Experimental results

Experiment gives Er4Si3O12 a density of 6.22 g/cm³.
Experiments find that NaNO2 (rhombic) has a density of 2.2 g/cm³.
Experiments find that Na2Ti2O5 (orthorhombic) has a density of 3.42 g/cm³.
Experiments find that MnNb2O6 (Pbcn, columbite) has a density of 5.27 g/cm³.
Experiment gives Al4.66Si1.34O9.67 (Pbam, mullite, calculated from lattice parameters) a density of 3.16 g/cm³.
Experiments find that Pb (Fm-3m, fcc (A1), electrolytic, remelted and hammered, mean of five, 293 K) has a density of 11.337 g/cm³.
Experiment gives Fe (δ, high-temperature phase) a density of 7.3 g/cm³.
Experiments find that SrCO3 (288 to 298 K) has a density of 3.7 g/cm³.
Experiment gives Pu0.973Ga0.027 (δ) a density of 15.738 g/cm³.
Experiment gives Ti0.615V0.385 (β (bcc)) a density of 5.044 g/cm³.
Experiment gives Na2Ca(SO4)2 (glauberite) a density of 2.81 g/cm³.
Experiment gives B (γ (orthorhombic)) a density of 2.52 g/cm³.
Experiments find that LiCl (Fm-3m, rock salt, X-ray density, 300 K) has a density of 2.074 g/cm³.
Experiment gives NbC (cubic, theoretical (fully dense)) a density of 7.82 g/cm³.
Experiments find that V5Si3 (tetragonal, calculated from X-ray cell) has a density of 5.32 g/cm³.
Experiments find that Nb2N (32.4 at.% N, 300 K) has a density of 8.33 g/cm³.